Experimental results

formula & method & refractive index \\
\hline
CaCO3 (Pnma, at 486 nm, aragonite, middle principal value) & experiment & 1.7 \\
Ag2S (at 589 nm, only one index listed) & experiment & 3.5 \\
Nd2Ti2O7 (at 526.5 nm, monoclinic, along a) & experiment & 2.1 \\
MgSO4(H2O)6 (at 589 nm, hexahydrite, least principal value) & experiment & 1.4 \\
EuO (Fm-3m, at 4f-5d absorption edge) & experiment & 2.2 \\
Na4P2O7(H2O)10 (at 535 nm, least principal value) & experiment & 1.5 \\
SiO2 (amorphous, at 230.21 nm, 299 K) & experiment & 1.5 \\
NaCl (at 8840 nm) & experiment & 1.5 \\
Zr(SO4)2(H2O)4 (at 589 nm, zircosulfate, greatest principal value) & experiment & 1.7 \\
CaF2 (Fm-3m, at 1500 nm, fluorite) & experiment & 1.4 \\
RbH2AsO4 (at 550 nm, in the basal plane) & experiment & 1.6 \\
PbF2 (Fm-3m, at 589 nm, CaF2 type) & experiment & 1.8 \\